{"formula": "Tb3Fe5O12 (Ia-3d, powder, garnet, for Tb, 400 K)", "source": "experimental", "ordered moment [μB]": 0.6}
{"formula": "YCo5 (P6/mmm, CaCu5 type, for Co)", "source": "experimental", "ordered moment [μB]": 1.7}
{"formula": "Y2Fe14B (4e site, for Fe)", "source": "experimental", "ordered moment [μB]": 2.1}
{"formula": "MnO (for Mn)", "source": "experimental", "ordered moment [μB]": 5}
{"formula": "ScMnO3 (P63cm, hexagonal, approximate, for Mn, 4.2 K)", "source": "experimental", "ordered moment [μB]": 4}
{"formula": "Mn3Zn0.93N (polycrystal, antiperovskite, M_NTE phase, for Mn, 160 K)", "source": "experimental", "ordered moment [μB]": 2.8}
{"formula": "LiFePO4 (Pnma, olivine, for Fe)", "source": "experimental", "ordered moment [μB]": 3.8}
{"formula": "NpCo2 (Fd-3m, MgCu2 type, for Np)", "source": "experimental", "ordered moment [μB]": 0.55}
{"formula": "Er0.7Dy0.3 (basal-plane component of cone at low temperature, average per rare-earth atom, in the basal plane)", "source": "experimental", "ordered moment [μB]": 6.8}
{"formula": "Sr2CuO2Cl2 (I4/mmm, K2NiF4 type, for Cu, 10 K)", "source": "experimental", "ordered moment [μB]": 0.34}
{"formula": "NdFe4Sb12 (polycrystal, about 28% Nd deficiency, for Nd)", "source": "experimental", "ordered moment [μB]": 2}
{"formula": "Na5Fe3F14 (γ, for Fe)", "source": "experimental", "ordered moment [μB]": 5.2}
{"formula": "CoBr2 (hexagonal, for Co)", "source": "experimental", "ordered moment [μB]": 2.8}
{"formula": "Y2Fe14BH3.6 (P42/mnm, 16k1 site, for Fe, 10 K)", "source": "experimental", "ordered moment [μB]": 2.6}
{"formula": "MnAs (P63/mmc, NiAs type, magnitude only, for As)", "source": "experimental", "ordered moment [μB]": 0.23}
{"formula": "Mn0.50Zn0.50 (β1, CsCl type, canted, total Mn moment, for Mn)", "source": "experimental", "ordered moment [μB]": 3.4}